Values from experiment

| compound | refractive index, lab-measured |
|---|---|
| MgCO3(H2O)5 (at 589 nm, lansfordite, natural crystals from Cogne, least principal value) | 1.456 |
| CaMnSiO4 (at 589 nm, glaucochroite, middle principal value) | 1.722 |
| CaAl2Si2O8 (at 589 nm, anorthite, low-temperature, greatest principal value) | 1.5885 |
| GaN (in the basal plane) | 2.35 |
| Na3SO4OH (at 589 nm, least principal value) | 1.471 |
| Al2O3 (ceramic, visible) | 1.76 |
| InN | 3.05 |
| NiF2 (at 589 nm, along c) | 1.56 |
| SiC (hexagonal, visible light) | 2.7 |
| BeAl2O4 (at 589 nm, chrysoberyl, synthetic alexandrite, middle principal value) | 1.743 |
| YPO4 (I41/amd, at 589 nm, xenotime, natural mineral, in the basal plane) | 1.72 |
| Mg2CO3(OH)2(H2O)3 (at 589 nm, artinite) | 1.534 |